Experimental results

formula & method & Young's modulus [GPa] \\
\hline
Al2O3 (whisker, along whisker axis) & experiment & 427 \\
Ti (α, hcp) & experiment & 111 \\
Mg (hcp, 298 K) & experiment & 45 \\
W (Im-3m, bcc, approximate, commercially pure metal, 1366 K) & experiment & 345 \\